[experimental] Sc2O3 (293 to 1173 K): linear thermal expansion coefficient = 7.6 10⁻⁶/K
[experimental] AlP (300 K): linear thermal expansion coefficient = 4.2 10⁻⁶/K
[experimental] Nd2Zr2O7: linear thermal expansion coefficient = 9.6 10⁻⁶/K
[experimental] ZrB2 (ceramic, hot-pressed, some anisotropy, 293 to 2273 K): linear thermal expansion coefficient = 8.3 10⁻⁶/K
[experimental] TiO (298 K): linear thermal expansion coefficient = 7.7 10⁻⁶/K
[experimental] Bi (room temperature or 0-100 C mean): linear thermal expansion coefficient = 14 10⁻⁶/K
[experimental] Ho (in the basal plane, 950 K): linear thermal expansion coefficient = 7 10⁻⁶/K
[experimental] MgAl2O4 (Fd-3m, spinel, 373 to 1273 K): linear thermal expansion coefficient = 9 10⁻⁶/K
[experimental] TiAl (polycrystal, γ, 1123 K): linear thermal expansion coefficient = 13 10⁻⁶/K
[experimental] Gd (hcp): linear thermal expansion coefficient = 9.4 10⁻⁶/K
[experimental] Fe72Pt28 (atomically disordered, near Curie temperature (371 K)): linear thermal expansion coefficient = -34 10⁻⁶/K
[experimental] PbSe (Fm-3m, NaCl type, 77 K): linear thermal expansion coefficient = 16 10⁻⁶/K
[experimental] RuO2 (P42/mnm, rutile, in the basal plane, 298 K): linear thermal expansion coefficient = 6.9 10⁻⁶/K
[experimental] BeO (mean, 293 to 973 K): linear thermal expansion coefficient = 9.5 10⁻⁶/K
[experimental] PbTiO3 (ceramic, perovskite): linear thermal expansion coefficient = -6 10⁻⁶/K
[experimental] Al2TiO5 (ceramic, sintered ceramic, not fully dense, bulk density 3.32 g/cm3, 298 to 1273 K): linear thermal expansion coefficient = 1.2 10⁻⁶/K
[experimental] Au (373 K): linear thermal expansion coefficient = 14 10⁻⁶/K
[experimental] Ru (in the basal plane, 323 K): linear thermal expansion coefficient = 5.9 10⁻⁶/K
[experimental] BaTi4(PO4)6 (NZP type, along c, 301 to 1273 K): linear thermal expansion coefficient = 1.4 10⁻⁶/K
[experimental] Zr0.9Y0.2O2.1 (cubic, ZrO2-10 mol% Y2O3, 293 to 2073 K): linear thermal expansion coefficient = 10 10⁻⁶/K
[experimental] YAlO3 (orthorhombic perovskite, along c): linear thermal expansion coefficient = 11 10⁻⁶/K
[experimental] LaF3 (in the basal plane): linear thermal expansion coefficient = 17 10⁻⁶/K
[experimental] (ZrO2)0.97(Y2O3)0.03 (ceramic, tetragonal, 293 to 1273 K): linear thermal expansion coefficient = 10 10⁻⁶/K
[experimental] CaZrO3: linear thermal expansion coefficient = 10 10⁻⁶/K
[experimental] ZrSiO4 (ceramic, zircon, refractory brick, 293 to 1823 K): linear thermal expansion coefficient = 4.2 10⁻⁶/K
[experimental] Al2TiO5 (ceramic, microcracked sintered ceramic, no additives, 298 to 1273 K): linear thermal expansion coefficient = -0.55 10⁻⁶/K
[experimental] SmBaCuFeO5 (layered perovskite, oxygen content 5+delta): linear thermal expansion coefficient = 14 10⁻⁶/K
[experimental] NaI (123 K): linear thermal expansion coefficient = 36 10⁻⁶/K
[experimental] Al2O3 (ceramic, α): linear thermal expansion coefficient = 7.8 10⁻⁶/K
[experimental] Sr5(PO4)3Br (apatite, along a, 298 to 1173 K): linear thermal expansion coefficient = 16 10⁻⁶/K
[experimental] Al2Mo3O12 (P21/c, monoclinic, average linear, 298 to 473 K): linear thermal expansion coefficient = 8.7 10⁻⁶/K
[experimental] Ca5(PO4)3F (P63/m, apatite): linear thermal expansion coefficient = 9 10⁻⁶/K